Band-gap energy
- Zn3(PS4)2: 3.3 eV
- ZnLu2S4: 3.7 eV
- Zn3In2S6: 2.81 eV
- Ag0.25Zn0.75: 0 eV